Experiment gives Al (573 K) a resistivity of 6 μΩ cm.
Experiment gives Fe0.0105Ni0.9895 (400 K) a resistivity of 13 μΩ cm.
Experiments find that Ni (pure) has a resistivity of 6.8 μΩ cm.
Experiment gives Pu (beta, 473 K) a resistivity of 110 μΩ cm.
Experiments find that GdB6 (ceramic, hot-pressed, extrapolated to zero porosity, 298 K) has a resistivity of 45 μΩ cm.
Experiment gives Ho (293 K) a resistivity of 82 μΩ cm.
Experiment gives Pd (film, lowest reported thin-film value, 295 K) a resistivity of 10 μΩ cm.
Experiments find that Al (99.4+% purity, 293 K) has a resistivity of 2.9 μΩ cm.
Experiment gives Cu0.938Pd0.062 (90 wt% Cu, 350 K) a resistivity of 7.4 μΩ cm.
Experiment gives Sn (printed as electrical conductivity, 293 K) a resistivity of 12 μΩ cm.
Experiments find that Au0.1526Pd0.8474 (400 K) has a resistivity of 23 μΩ cm.
Experiment gives Pd (conductivity, 373 K) a resistivity of 14 μΩ cm.
Experiments find that Ni (293 K) has a resistivity of 7 μΩ cm.
Experiment gives Cu0.805Zn0.195 (80 wt% Cu, 300 K) a resistivity of 5.3 μΩ cm.
Experiment gives U (orthorhombic) a resistivity of 30 μΩ cm.
Experiments find that Bi (undoped, along c, 300 K) has a resistivity of 135 μΩ cm.
Experiments find that WSi2 (I4/mmm, tetragonal, C11) has a resistivity of 12 μΩ cm.
Experiments find that Cu0.796Pd0.204 (polycrystal, 350 K) has a resistivity of 17 μΩ cm.
Experiment gives CoSi2 (Fm-3m, film, CaF2 type, approximate, epitaxial on Si, 298 K) a resistivity of 15 μΩ cm.
Experiment gives Be (total resistivity, 99.9+% pure, along c, 1200 K) a resistivity of 43 μΩ cm.
Experiments find that Zn (hcp, along a, 293 K) has a resistivity of 5.9 μΩ cm.
Experiment gives U (orthorhombic, 273 K) a resistivity of 28 μΩ cm.
Experiment gives Fe78Si9B13 (amorphous) a resistivity of 137 μΩ cm.
Experiments find that Ga (along c, 298 K) has a resistivity of 56 μΩ cm.